Laboratory data

composition, source, mean surface energy [J/m²]
MgO (powder), measured, 1
"Ag (solid-vapor, high temperature)", measured, 1.2
Fe, measured, 1.9